compound	Poisson's ratio (measured)
CsCl (polycrystal, cubic, polycrystal average from single-crystal data, 293 K)	0.27
U (polycrystal, α, swaged and annealed, 298 K)	0.22
HfB2 (P6/mmm, AlB2 type)	0.12
Ba3B6O12	0.41
Mg (>99% pure)	0.29
GdB6 (single-crystal value, equals c12/(c11+c12), along [100], 200 K)	0.099
RbF (Fm-3m, rock salt, from stiffness constants, along [100])	0.18
ZnS (F-43m, sphalerite)	0.31
Nb (bcc, from measured elastic constants, loading along [001], along [001])	0.35
NdB6 (single-crystal value, equals c12/(c11+c12), along [100], 200 K)	0.134
AuSn (P63/mmc, polycrystal, δ)	0.3
Al2O3 (ceramic, 99.5% purity, density 3.90 g/cm3)	0.22
NbC (fcc)	0.21
Si (n-type, stress along [100], along [100], 298 K)	0.278
Pb0.965La0.025Ti0.965Mn0.01O2.9525 (ceramic, tetragonal perovskite)	0.2
Nd (derived from other measured elastic data)	0.306
Al (300 K)	0.347
Ca (Fm-3m, polycrystal, fcc, derived from measured elastic moduli)	0.31
Ti (annealed, 298 K)	0.34
NiCoCrMn (polycrystal)	0.25
Fe (α)	0.3
Mg (298 K)	0.31
MgBaF4 (orthorhombic, Hill average of measured single-crystal constants, 293 K)	0.269
Eu (Im-3m, bcc)	0.152